According to lab measurements, GaP (F-43m, zincblende) has a linear thermal expansion coefficient of 4.89 10⁻⁶/K.

According to lab measurements, TiB2 (polycrystal, purity > 98%, 773 K) has a linear thermal expansion coefficient of 7.9 10⁻⁶/K.

In the laboratory, Al23O27N5 (Fd-3m, ceramic, spinel (gamma-AlON), 303 to 1173 K) shows a linear thermal expansion coefficient of 7.8 10⁻⁶/K.

According to lab measurements, Ru (polycrystal, 823 K) has a linear thermal expansion coefficient of 8.8 10⁻⁶/K.

According to lab measurements, Te (273 to 373 K) has a linear thermal expansion coefficient of 16.7 10⁻⁶/K.

According to lab measurements, Be (along c, 100 K) has a linear thermal expansion coefficient of 0.7 10⁻⁶/K.

In the laboratory, GaAs (cubic) shows a linear thermal expansion coefficient of 5.9 10⁻⁶/K.

In the laboratory, Be (P63/mmc, hcp, in the basal plane, 323 K) shows a linear thermal expansion coefficient of 13.7 10⁻⁶/K.

According to lab measurements, Cu (film, electroless deposit) has a linear thermal expansion coefficient of 16 10⁻⁶/K.

According to lab measurements, ScB2 (along a, 303 to 1373 K) has a linear thermal expansion coefficient of 4.4 10⁻⁶/K.

According to lab measurements, CsAlSi2O6 (pollucite, natural, sintered) has a linear thermal expansion coefficient of 2.4 10⁻⁶/K.

In the laboratory, Ho (300 K) shows a linear thermal expansion coefficient of 9.8 10⁻⁶/K.

According to lab measurements, Al2O3 (R-3c, sapphire, along c, 300 K) has a linear thermal expansion coefficient of 5 10⁻⁶/K.

In the laboratory, C (Fd-3m, diamond, mean up to 200 C) shows a linear thermal expansion coefficient of 1.1 10⁻⁶/K.

In the laboratory, Mo (293 to 1273 K) shows a linear thermal expansion coefficient of 5.75 10⁻⁶/K.

According to lab measurements, Al (cubic) has a linear thermal expansion coefficient of 23.29 10⁻⁶/K.